formula	refractive index (experimental)
NH4H2AsO4 (I-42d, at 589 nm, tetragonal, in the basal plane)	1.5766
Zn2SiO4 (R-3, at 589 nm, willemite, in the basal plane)	1.691
KOH (at 589 nm, orthorhombic, greatest principal value)	1.497
MnFe2(PO4)2(OH)2(H2O)8 (at 589 nm, stewartite)	1.658
CaAl2Si2O8 (at 589 nm, anorthite, high-temperature modification, greatest principal value)	1.5883
Ag2S2O6(H2O)2 (at 589 nm, greatest principal value)	1.665
NaAl3(PO4)2(OH)4 (at 589 nm, brazilianite, middle principal value)	1.612
MnSO4(H2O) (at 589 nm, middle principal value)	1.595
InAs (below the gap)	3.42
Cu(UO2)2(AsO4)2(H2O)8 (at 589 nm, metazeunerite, water content given as 5-8 H2O, in the basal plane)	1.643
Ca3Al2Si3O12 (at 589 nm, grossular)	1.747
ZnO (typical value)	2